Laboratory data

Na2SO4 (enthalpy of atomisation at 298 K, 298 K) by measurement -> cohesive energy 2880 kJ/mol
Cu (heat of atomization) by measurement -> cohesive energy 339 kJ/mol
Cu (Fm-3m, fcc) by measurement -> cohesive energy 338 kJ/mol
Nd (0 K) by measurement -> cohesive energy 329 kJ/mol
Xe (solid, 0 K) by measurement -> cohesive energy 16 kJ/mol